Experimental results

Measurements on Sr0.61Ba0.39Nb2O6 (r13, unclamped) yield a Pockels coefficient of 48.9 pm/V.

By experiment, one obtains for LiTaO3 (at 633 nm, r33, clamped, modulation 1 MHz to 1 THz) a Pockels coefficient of 33 pm/V.

By experiment, one obtains for KNbO3 (at 633 nm, r13, unclamped (low frequency)) a Pockels coefficient of 28 pm/V.

By experiment, one obtains for Ba2NaNb5O15 (effective transverse coefficient r_c) a Pockels coefficient of 38 pm/V.

By experiment, one obtains for BaTiO3 (tetragonal perovskite (4mm), r33) a Pockels coefficient of 97 pm/V.

By experiment, one obtains for CdS (at 3390 nm, r33) a Pockels coefficient of 2.9 pm/V.

Measurements on LiNbO3 (at 1150 nm, effective rc, unclamped) yield a Pockels coefficient of 19 pm/V.

Measurements on Tl2Cd2(SO4)3 (at 546 nm, langbeinite, r41) yield a Pockels coefficient of 0.37 pm/V.

Measurements on ZnS (P63mc, at 630 nm, wurtzite, r33, clamped, magnitude; sign opposite to r13) yield a Pockels coefficient of 1.85 pm/V.

By experiment, one obtains for GaAs (cubic -43m, r41) a Pockels coefficient of -1.5 pm/V.

Measurements on LiNbO3 (at 633 nm, r51, low frequency 10 kHz, 293 K) yield a Pockels coefficient of 32.6 pm/V.

Measurements on Pb0.576Ba0.384La0.04Nb1.992O6 (ceramic, tungsten bronze, effective r_c) yield a Pockels coefficient of 666 pm/V.

By experiment, one obtains for ZnTe (at 633 nm, cubic, point group -43m, r41) a Pockels coefficient of 4.04 pm/V.

Measurements on InP (at 1060 nm, r41) yield a Pockels coefficient of 1.45 pm/V.

By experiment, one obtains for Ba6Ti2Nb8O30 (at 632.8 nm, tetragonal tungsten bronze, r33, 298 K) a Pockels coefficient of 117 pm/V.

By experiment, one obtains for ZnS (cubic (point group -43m), r41) a Pockels coefficient of 2 pm/V.